Researchers measured SiC (green SiC) and found that its Knoop hardness is 2745 kgf/mm².
When GaAs (50 g load) is measured, the Knoop hardness is 750 kgf/mm².
Researchers measured ZnTe (F-43m) and found that its Knoop hardness is 82 kgf/mm².
When TiO2 (P42/mnm, rutile, in the basal plane) is measured, the Knoop hardness is 900 kgf/mm².
When Se (hexagonal, 300 K) is measured, the Knoop hardness is 75 kgf/mm².
When Al6Si2O13 (ceramic, mullite, 100 g load, ceramic of density 2.80 g/cm3) is measured, the Knoop hardness is 1450 kgf/mm².
When B4C (approximate value) is measured, the Knoop hardness is 3500 kgf/mm².
Researchers measured CaCO3 (calcite) and found that its Knoop hardness is 85 kgf/mm².
Researchers measured Zr0.85Y0.3O2.15 (500 g load, 15 mol% Y2O3 stabilized) and found that its Knoop hardness is 1360 kgf/mm².
Researchers measured Cr3C2 (approximate) and found that its Knoop hardness is 1700 kgf/mm².
Researchers measured ZnTe and found that its Knoop hardness is 92 kgf/mm².
When B (polycrystal, 500 g load, 99.9% pure, mixed structures, 298 K) is measured, the Knoop hardness is 2160 kgf/mm².
When VC0.8 (film, 50 g load) is measured, the Knoop hardness is 2350 kgf/mm².
Researchers measured SiO2 (quartz, 100 g load, typical value) and found that its Knoop hardness is 820 kgf/mm².
Researchers measured Al2O3 (ruby, ruby, 0.05 wt% Cr, 293 K) and found that its Knoop hardness is 2000 kgf/mm².
Researchers measured (ZnS)0.973(CuAlS2)0.027 (F-43m, zincblende) and found that its Knoop hardness is 206 kgf/mm².
When BN (cubic) is measured, the Knoop hardness is 4000 kgf/mm².
Researchers measured Y2O3 (ceramic) and found that its Knoop hardness is 760 kgf/mm².
Researchers measured MgO (Fm-3m, (001) face, rocksalt, along [110]) and found that its Knoop hardness is 800 kgf/mm².
Researchers measured Al2O3 (R-3c, (0001) face, sapphire, along [11-20]) and found that its Knoop hardness is 2000 kgf/mm².
Researchers measured MnS (Fm-3m, (111) face, rocksalt, along [1-10]) and found that its Knoop hardness is 162 kgf/mm².
Researchers measured SrF2 (Fm-3m, (100) face, CaF2 type, along [100]) and found that its Knoop hardness is 154 kgf/mm².
Researchers measured CuGaS2 and found that its Knoop hardness is 430 kgf/mm².
When ThO2 (ceramic, typical value) is measured, the Knoop hardness is 700 kgf/mm².
When CaF2 (cubic) is measured, the Knoop hardness is 158.3 kgf/mm².
When Cd0.96Zn0.04Te (zincblende) is measured, the Knoop hardness is 102 kgf/mm².
When Si3N4 (β) is measured, the Knoop hardness is 1600 kgf/mm².
Researchers measured LiF (Fm-3m, (110) face, rocksalt, along [1-11]) and found that its Knoop hardness is 97 kgf/mm².
When SiC (black SiC) is measured, the Knoop hardness is 2960 kgf/mm².
When Al2O3 (fused alumina abrasive, 100 g load, average) is measured, the Knoop hardness is 2050 kgf/mm².
When InP is measured, the Knoop hardness is 430 kgf/mm².
When ZnS (F-43m, zincblende, CVD FLIR grade) is measured, the Knoop hardness is 250 kgf/mm².